Laboratory data

When C (graphite, hexagonal) is measured, the unit cell is a = 2.456 Å, c = 6.696 Å.

Researchers measured V30Fe10Ti35Cr25 (Im-3m, bcc) and found that its unit cell is a = 3.042 Å.

Researchers measured BeNi (Pm-3m, CsCl type) and found that its unit cell is a = 2.616 Å.

Researchers measured BaAl2Si2O8 (celsian) and found that its unit cell is a = 8.641 Å, b = 13.047 Å, c = 7.203 Å.

Researchers measured Mn (Fm-3m, γ (A1), high-temperature phase) and found that its unit cell is a = 3.862 Å.

Researchers measured CoU3O10 (powder, hexagonal, probably subcell) and found that its unit cell is a = 3.79 Å, c = 4.08 Å.

Researchers measured ScBO3 (R-3c, calcite type) and found that its unit cell is a = 4.759 Å, c = 15.321 Å.

When GaS0.59Se0.41 (P63/mmc, GaS type) is measured, the unit cell is a = 3.66 Å, c = 15.786 Å.

Researchers measured CdCl2 (R-3m, CdCl2 type) and found that its unit cell is a = 3.854 Å.

Researchers measured La2S3 (cubic Ce2S3 type) and found that its unit cell is a = 8.706 Å.

Researchers measured CdCu1.5Ge0.5 (Fd-3m, MgCu2 type (λ2)) and found that its unit cell is a = 7.115 Å.

Researchers measured TiAl3 and found that its unit cell is a = 3.848 Å, c = 8.596 Å.